Table 1. Bandgap of some solids
Material	E_g (eV)
Y₃Ru₄Ge₁₃	0
YMo₆S₈	0
YbInCu₄	0
ZnYb₂S₄	2.5